Measured properties

By experiment, one obtains for Ba24Ge100 (P4132, 298 K) a unit cell of a = 14.563 Å.
Measurements on MnP (B31 type, orthorhombic) yield a unit cell of a = 5.28 Å, b = 3.172 Å, c = 5.918 Å.
Measurements on Mg0.8Fe0.2SiO3 (orthopyroxene (bronzite), from linear fit to 25-1000 C data, 273 K) yield a unit cell of a = 18.225 Å, b = 8.863 Å, c = 5.205 Å.
Measurements on Ta5Si3 (I4/mcm, β, W5Si3 type) yield a unit cell of a = 9.88 Å, c = 5.06 Å.
Measurements on Mg2Y (P63/mmc, MgZn2 type) yield a unit cell of c = 9.8 Å.
By experiment, one obtains for Al2Cu (θ' (tetragonal)) a unit cell of a = 4.04 Å.
By experiment, one obtains for Hg3Tl4As8Sb2S20 (vrbaite) a unit cell of b = 23.389 Å.
Measurements on CaMg2Bi2 (P-3m1, Al2CaSi2 type) yield a unit cell of a = 4.73 Å, c = 7.68 Å.